Measured properties

## FeCO3 (siderite, isotropic polycrystalline average)
Measured results
shear modulus: 51 GPa

## KCoF3 (Pm-3m, cubic perovskite, Hill average of measured single-crystal elastic constants, 298 K)
Measured results
shear modulus: 36.92 GPa

## TiO2 (P42/mnm, rutile, isotropic average, 298 K)
Measured results
shear modulus: 112.4 GPa

## Sn (cast)
Measured results
shear modulus: 18 GPa

## Zr (average of experimental values, 298 K)
Measured results
shear modulus: 34.54 GPa

## Fe (Im-3m, bcc, along [111], 298 K)
Measured results
shear modulus: 58.6 GPa

## CsAl(SO4)2(H2O)12 (cubic, Hill average of single-crystal constants, 298 K)
Measured results
shear modulus: 8.19 GPa

## FeS2 (pyrite, Voigt-Reuss-Hill average, 298 K)
Measured results
shear modulus: 125.7 GPa

## Mg (polycrystal, approximate, 298 K)
Measured results
shear modulus: 17 GPa

## Pt (298 K)
Measured results
shear modulus: 63.12 GPa

## Er
Measured results
shear modulus: 29.6 GPa

## Ti (P63/mmc, hcp)
Measured results
shear modulus: 39.3 GPa